Measured properties

composition	Poisson's ratio (experimental)
CaAl2Si2O8 (Ca-feldspar)	0.3
Pt (Fm-3m, fcc, annealed, 298 K)	0.4
Ag (fcc, annealed)	0.37
Al2O3 (ceramic, sintered, approximate typical value, density 3.8 g/cm3)	0.25
Cu0.53Ni0.47 (nominal 55Cu-45Ni by weight)	0.29
LiIO3 (P63)	0.23
PbS (polycrystal, PECS sintered)	0.27
TiC (Fm-3m, NaCl type, 293 K)	0.19
Pd (isotropic mean value)	0.39
Al2O3 (ceramic, hot pressed, typical value)	0.23
SiO2 (quartz)	0.077
Be (P63/mmc, hcp, 298 K)	0.03
YBa2Cu3O7 (film)	0.24
SiC (ceramic, ceramic grade SiC-2)	0.14
Mo (cast)	0.32
Cu (polycrystal, typical value, isotropic, 298 K)	0.33
SrTiO3 (Pm-3m, perovskite, cubic, Hill average of single-crystal constants, 298 K)	0.23
SiC (F-43m, 3C, isotropic aggregate average from single-crystal elastic constants, 298 K)	0.17
Ca3Al2(SiO4)3 (grossular garnet, isotropic average from elastic moduli, 1200 K)	0.24
Ca10(PO4)6(OH)2 (hydroxyapatite, synthetic, approximate value)	0.27
K2SO4	0.27
Pu (α, 99.88% purity)	0.18
Fe (alpha (bcc), 99.9+% purity)	0.29
Hf (polycrystal, hcp, commercially pure, 0.2-3% Zr, 293 K)	0.26